{"formula": "Mg (P63/mmc, hcp, 293 K)", "source": "experimental", "heat capacity [J/(mol K)]": 24.8}
{"formula": "Rh (fcc, 293 K)", "source": "experimental", "heat capacity [J/(mol K)]": 25.5}
{"formula": "Al (fcc, 99.996% purity, 293 K)", "source": "experimental", "heat capacity [J/(mol K)]": 24.7}
{"formula": "Ag (99.9% pure, 293 K)", "source": "experimental", "heat capacity [J/(mol K)]": 25.24}